When KCl (for I, 803 to 973 K) is measured, the activation energy of diffusion is 2.24 eV. When CdS (high Cd pressure, via Cd interstitials, for Cd) is measured, the activation energy of diffusion is 1.2 eV. When Tl (hexagonal, for Tl, along c) is measured, the activation energy of diffusion is 0.99304 eV. Researchers measured V (Im-3m, bcc, self-diffusion, component assigned to monovacancy mechanism, for V) and found that its activation energy of diffusion is 3.19 eV. When Al (chemical diffusion from 0.86 at.% Cu alloy, for Cu, 730 to 838 K) is measured, the activation energy of diffusion is 1.4137 eV. Researchers measured SiO2 (amorphous, silica glass, for D2, 573 to 1273 K) and found that its activation energy of diffusion is 0.45619 eV. Researchers measured Al2O3 (for Al) and found that its activation energy of diffusion is 4.9459 eV. When Ti (Im-3m, β, above about 1200 C, for Mo) is measured, the activation energy of diffusion is 2.8187 eV. When SiO2 (amorphous, Type I vitreous silica, for Na, 443 to 523 K) is measured, the activation energy of diffusion is 1.22 eV. Researchers measured CuI (powder, α and β, for I, 643 to 773 K) and found that its activation energy of diffusion is 1.48 eV. Researchers measured CdTe (n-type, below 480 C, near minimum total pressure, for O) and found that its activation energy of diffusion is 0.25 eV. Researchers measured GaAs (for Zn, 923 to 1073 K) and found that its activation energy of diffusion is 2.3 eV. When GaSb (for Cu) is measured, the activation energy of diffusion is 0.899 eV. Researchers measured Si (diffusion component for charged As, for As) and found that its activation energy of diffusion is 4.05 eV. When Si (for Zn, 1373 to 1573 K) is measured, the activation energy of diffusion is 1.6 eV. Researchers measured GaAs (Zn concentration 1e19 cm-3, for Zn, 873 to 1273 K) and found that its activation energy of diffusion is 0.92 eV. When CdTe (Cd saturation, for Ga) is measured, the activation energy of diffusion is 1.78 eV. Researchers measured Ag (Fm-3m, fcc, second term of two-exponential fit, for Ag, 550 to 1228 K) and found that its activation energy of diffusion is 2.35 eV. Researchers measured MoSi2 (approximate value, for Mo, along c) and found that its activation energy of diffusion is 6.2 eV. When Ca5(PO4)3OH (ceramic, hydroxyapatite, water vapour pressure 30.7 kPa, for Ca, 1273 to 1673 K) is measured, the activation energy of diffusion is 3.55 eV. When InSb (for Cd) is measured, the activation energy of diffusion is 1.2 eV. Researchers measured Cu (self-diffusion, for Cu, 958 to 1335 K) and found that its activation energy of diffusion is 2.0442 eV. Researchers measured Fe (for Nb, 1059 to 1162 K) and found that its activation energy of diffusion is 2.61 eV. When Pb (for Pb) is measured, the activation energy of diffusion is 1.1 eV.